Measured properties

compound, source, work function [eV]
Nb, measured, 4.33
"Si ((100) face, n-type, low temperature, flat band)", measured, 4.6
"Ru (P63/mmc, close-packed hexagonal)", measured, 4.52
Gd, measured, 3.2